Measured properties

According to lab measurements, Cs2NaNpCl6 (for Np, 300 K) has an effective paramagnetic moment of 1.92 μB.